Laboratory data

[experimental] Ba2Mn2Fe12O22 (Y-type hexaferrite, 0 K): saturation moment per atom = 0.279 μB
[experimental] CrAlGe (Fddd, polycrystal, TiSi2 type, spontaneous moment, 5 K): saturation moment per atom = 0.137 μB